Mo2C (298.15 K) | measured | formation enthalpy -53.1 kJ/mol
LiBF4 (298 K) | measured | formation enthalpy -1838.4 kJ/mol
MnCO3 (298 K) | measured | formation enthalpy -895.4 kJ/mol
MnBr2 (trigonal, 298 K) | measured | formation enthalpy -379 kJ/mol